Laboratory data

- RuS2 (298 K): formation enthalpy (measured) -48.1 kcal/mol
- NH4CNO (cyanate, 298 K): formation enthalpy (measured) -72.75 kcal/mol
- GaSe (298 K): formation enthalpy (measured) -38.5 kcal/mol
- ReO3 (298 K): formation enthalpy (measured) -146 kcal/mol
- LaSn3 (Pm-3m, AuCu3 type): formation enthalpy (measured) -60.6 kcal/mol
- VO2 (298 K): formation enthalpy (measured) -176 kcal/mol
- PbO (red, II): formation enthalpy (measured) -52.4 kcal/mol
- BaO2 (291 K): formation enthalpy (measured) -152.4 kcal/mol
- Li2SO4 (A, 298 K): formation enthalpy (measured) -342.8 kcal/mol
- PbSeO4 (298 K): formation enthalpy (measured) -148 kcal/mol
- Be3N2 (298 K): formation enthalpy (measured) -134.5 kcal/mol
- VCl3 (298 K): formation enthalpy (measured) -137 kcal/mol
- KCl (Fm-3m, NaCl structure, 298 K): formation enthalpy (measured) -104.2 kcal/mol
- Cs2CO3 (298 K): formation enthalpy (measured) -274.2 kcal/mol
- CoSO4 (298 K): formation enthalpy (measured) -212 kcal/mol
- Mn(NO3)2 (298 K): formation enthalpy (measured) -134.9 kcal/mol